Measured properties

## InP
Experimental results
electron mass: 0.081 m_e

## (Cd0.7Zn0.28Mn0.02)3As2 (1e+18 carriers per cm³, cyclotron mass at Fermi level, extrapolated to zero field)
Experimental results
electron mass: 0.032 m_e

## Ge (<111> minimum, longitudinal)
Experimental results
electron mass: 1.6 m_e

## InSb (300 K)
Experimental results
electron mass: 0.012 m_e

## InN (P63mc, wurtzite, band-edge, recommended value)
Experimental results
electron mass: 0.07 m_e

## GaP (conduction band, at 337 um wavelength, ellipsoidal model, transverse)
Experimental results
electron mass: 0.25 m_e

## Bi2Te3 (density-of-states, 77 K)
Experimental results
electron mass: 0.37 m_e

## AlSb (F-43m, zincblende, transverse)
Experimental results
electron mass: 0.21 m_e

## PbS (n-type, 1-17e17 cm-3, apparent Faraday mass assuming spherical energy surfaces, 300 K)
Experimental results
electron mass: 0.16 m_e

## GaN (P63mc, wurtzite)
Experimental results
electron mass: 0.24 m_e

## ZnTe (from low-temperature measurements)
Experimental results
electron mass: 0.11 m_e

## Si (Fd-3m, diamond, X valley, low temperature, transverse)
Experimental results
electron mass: 0.19 m_e

## SiC (15R, n-type, longitudinal)
Experimental results
electron mass: 0.53 m_e

## InSb (F-43m, zincblende, density-of-states, 77 K)
Experimental results
electron mass: 0.015 m_e

## Ge (conductivity effective mass)
Experimental results
electron mass: 0.12 m_e

## As2Te3 (P21/c, density-of-states)
Experimental results
electron mass: 0.36 m_e

## CdSe
Experimental results
electron mass: 0.11 m_e

## AlSb (conductivity, X minima)
Experimental results
electron mass: 0.29 m_e

## GaAs (band-edge mass from donor Zeeman splitting, 1.46 K)
Experimental results
electron mass: 0.067 m_e

## InAs (band edge)
Experimental results
electron mass: 0.023 m_e

## InN (film, cyclotron mass, 50 K)
Experimental results
electron mass: 0.062 m_e

## Hg0.8025Cd0.1975Te (6.6e+15 carriers per cm³, n-type, degenerate, at the Fermi level, 4.2 K)
Experimental results
electron mass: 0.0091 m_e

## SiC (P63mc, 6H, conductivity)
Experimental results
electron mass: 0.57 m_e

## AlAs (density-of-states, low temperature)
Experimental results
electron mass: 0.71 m_e

## Ge (conductivity mass, averaged from transverse and longitudinal masses)
Experimental results
electron mass: 0.12 m_e

## GaAs (Gamma minimum)
Experimental results
electron mass: 0.07 m_e

## ZnS
Experimental results
electron mass: 0.31 m_e

## GaAs (conduction band minimum at k=0, isotropic)
Experimental results
electron mass: 0.068 m_e

## CdIn2S4
Experimental results
electron mass: 0.17 m_e

## GaAs (zincblende, Gamma valley)
Experimental results
electron mass: 0.067 m_e

## AlSb (F-43m, sphalerite, X minimum, longitudinal)
Experimental results
electron mass: 0.95 m_e

## Pb0.90Sn0.10S (4.5e+19 carriers per cm³, density-of-states, n-type, 1% Sb-doped, 298 K)
Experimental results
electron mass: 0.48 m_e